Researchers measured MnTiO3 (at 671 nm, pyrophanite, relative to air, in the basal plane) and found that its refractive index is 2.4. When ZnS (F-43m, at 750 nm, sphalerite) is measured, the refractive index is 2.3. When TiO2 (I41/amd, anatase, rounded value) is measured, the refractive index is 2.5. Researchers measured Ga0.18Al0.82As (300 K) and found that its refractive index is 2.9.